Measured properties

composition	unit cell (experimental)
LaNi0.5Ti0.5O3 (perovskite, pseudocubic subcell, cube root of volume per formula unit)	a = 3.93 Å
Sc(H2O)2(BP2O8)(H2O) (hexagonal)	c = 15.81 Å
Tb3Fe0.5SnS7 (hexagonal)	a = 9.67 Å, c = 6.17 Å
Tl0.7LaSrCuO5 (P4/mmm, powder, TlBa2CuO5 type, nominal composition)	a = 3.77 Å, c = 8.83 Å
Mn2SiO4 (tephroite)	a = 4.9 Å, b = 10.59 Å, c = 6.25 Å
TmH3 (hexagonal, H/M 2.9-3.0)	c = 6.49 Å
LaHg4 (bcc)	a = 10.99 Å
Ar (fcc)	a = 5.32 Å
Na12Ca3Fe2Si12O36 (imandrite, natural mineral, Fe partly substituted by Mn, Ti, Zr)	a = 10.33 Å, b = 10.55 Å, c = 7.43 Å
Ba0.97(Mg2.23Li0.77)(Si2.84Al1.10)O9.90F2.08 (mica-1M)	a = 5.32 Å, b = 9.21 Å, c = 10.09 Å
Eu0.6Gd0.4FeO3 (orthorhombic, 298 K)	a = 5.36 Å, b = 5.61 Å, c = 7.67 Å
NdBa2Cu3O7.16 (orthorhombic, as prepared under 1 atm O2)	a = 3.85 Å, b = 3.91 Å, c = 11.74 Å